MgGa2O4 (spinel, derived from measured elastic stiffnesses, along [100], 298 K) was studied experimentally, and its Young's modulus equals 178 GPa.
As measured, Al2O3 (ceramic, sintered) is found to have a Young's modulus of 360 GPa.
As measured, SiC (whisker, along its axis) is found to have a Young's modulus of 480 GPa.
As measured, SiO2 (P6422, β-quartz, isotropic aggregate average from single-crystal elastic constants, 873 K) is found to have a Young's modulus of 100 GPa.
As measured, MgO (ceramic, typical value, 298 K) is found to have a Young's modulus of 315 GPa.
(ZrO2)0.97(Y2O3)0.03 (partially stabilized zirconia, 298 K) was studied experimentally, and its Young's modulus equals 205 GPa.
As measured, CsNiCl3 (from measured elastic compliances, 1/s33, along c) is found to have a Young's modulus of 58 GPa.
As measured, Au (fcc, along [111], 298 K) is found to have a Young's modulus of 117 GPa.
Pd (291 K) was studied experimentally, and its Young's modulus equals 113 GPa.
MoSi2 (ceramic, sintered, 0-10% porosity) was studied experimentally, and its Young's modulus equals 410 GPa.
As measured, Mg (polycrystal, random orientation) is found to have a Young's modulus of 44 GPa.
As measured, C (amorphous, film, cathodic arc a-C, 100 nm thick on Si, 0.2 mN load) is found to have a Young's modulus of 280 GPa.
SiC (ceramic, 1864 K) was studied experimentally, and its Young's modulus equals 338 GPa.
As measured, C (Fd-3m, diamond) is found to have a Young's modulus of 1130 GPa.
As measured, Mg70Zn30 (amorphous, metallic glass) is found to have a Young's modulus of 35 GPa.
As measured, W (2273 K) is found to have a Young's modulus of 272 GPa.
As measured, MgF2 is found to have a Young's modulus of 137 GPa.
ZrO2 (ceramic, technical ceramic, density 5.5 g/cm3) was studied experimentally, and its Young's modulus equals 240 GPa.
As measured, Fe20Ni60B20 (amorphous, magnetically saturated, 298 K) is found to have a Young's modulus of 153 GPa.
As measured, Pt0.798Ir0.202 (298 K) is found to have a Young's modulus of 233 GPa.
As measured, Ta (296.4 K) is found to have a Young's modulus of 164 GPa.
As measured, Al (polycrystal, random orientation) is found to have a Young's modulus of 71 GPa.
As measured, KCr(SO4)2(H2O)12 (alum, cubic, along [100]) is found to have a Young's modulus of 16 GPa.
Al6Si2O13 (ceramic, mullite, extrapolated to zero porosity, 298 K) was studied experimentally, and its Young's modulus equals 223 GPa.